Measured properties

[lab-measured] OsSi2 (orthorhombic): band gap = 1.4 eV
[lab-measured] CdS (bulk): band gap = 2.4 eV
[lab-measured] CaSnO3 (Pnma, orthorhombic perovskite): band gap = 4.4 eV
[lab-measured] Ga0.94In0.06As0.13Sb0.87 (film, epitaxial layer lattice-matched to InAs, 7 K): band gap = 0.72 eV
[lab-measured] CuI (F-43m, sphalerite, 298 K): band gap = 3.06 eV
[lab-measured] SrHgSnSe4 (orthorhombic): band gap = 2.07 eV
[lab-measured] Al0.477In0.523As (300 K): band gap = 1.45 eV
[lab-measured] Zn3P2 (tetragonal, direct): band gap = 1.5 eV